Values from experiment

According to lab measurements, Fe0.4SnMo6S8 has a unit cell of c = 11.34 Å.